Reported measurements

formula	bulk modulus (measured) [GPa]
(Mg0.2Fe0.8)3Al2Si3O12 (almandite-pyrope, garnet, isothermal, natural sample, pressure derivative fixed at 4.0, 298 K)	186
HoH3 (hexagonal (hcp metal sublattice), pressure derivative fixed at 4)	87
SiO2 (P42/mnm, stishovite, isothermal, Birch-Murnaghan fit with K' = 0.7)	298
CaMgSi2O6 (C2/c, diopside, 298 K)	108
CaO	114
GaAs (cubic)	75
MgSiO3 (Pnma, bridgmanite, isothermal)	251
Pd80Si20 (amorphous, derived from measured elastic constants, 298 K)	160